Reported measurements

Experiments find that ZnS has a refractive index of 2.3. Experiment gives Ru (at 729 nm, in the basal plane) a refractive index of 5.1. Experiment gives InSb (n-type, impure, infrared, beyond absorption edge at 5.5 um) a refractive index of 3.6. Experiments find that InSb (at 826.6 nm) has a refractive index of 4.4.